Laboratory data

As measured, Ba(Mg0.5Te0.5)O3 (Fm-3m, (NH4)3FeF6 type) is found to have a unit cell of a = 8.13 Å.